Values from experiment

Measurements on CdGeAs2 yield an elastic constant C13 of 60 GPa. Measurements on CaWO4 (tetragonal, 298 K) yield an elastic constant C13 of 39 GPa.